Reported measurements

composition & method & density [g/cm³] \\
\hline
Zr (commercial purity, from specific gravity) & experiment & 6.5 \\
CaO (600 K) & experiment & 3.3 \\
PbO (tetragonal) & experiment & 9.4 \\
USi2 (β, hexagonal, theoretical density) & experiment & 9.2 \\
SnO2 (P42/mnm, cassiterite, listed as specific gravity) & experiment & 7 \\
Na2SO4(H2O)10 (P21/c, mirabilite, 297 K) & experiment & 1.5 \\
Ag2MoO4 (cubic, 298 K) & experiment & 6.2 \\
Ce3S4 & experiment & 5.3 \\
CoO (298 K) & experiment & 6.5 \\
CdAl2S4 (Fd-3m, spinel, calculated from X-ray lattice parameter, high-pressure phase made at 4.5 GPa and 400 C) & experiment & 3.6 \\
AsS (amorphous, specific gravity 19/19 °C, 292 K) & experiment & 3.2 \\
In2Sb4O9 (powder) & experiment & 4.8 \\
MnO(OH) (manganite, average for natural mineral samples) & experiment & 4.3 \\
ZrB (fcc) & experiment & 6.5 \\
SrCO3 (Pnma, strontianite, 299 K) & experiment & 3.8 \\
Al(OH)3 (gibbsite, from specific gravity) & experiment & 2.4 \\
Cu6GeWSe8 (cubic, calculated from X-ray cell) & experiment & 6.1 \\
LiAlSi2O6 (spodumene, typical value for gem-quality natural crystals) & experiment & 3.2 \\
BaThO3 (perovskite type) & experiment & 7.7 \\
LiYF4 (300 K) & experiment & 4 \\
Mn3(AsO4)(OH)3(H2O) (hemafibrite) & experiment & 3.6 \\
WC (reinforcement filament or whisker, from specific gravity) & experiment & 16 \\
Ti & experiment & 4.5 \\
Ti2S3 (hexagonal) & experiment & 3.6 \\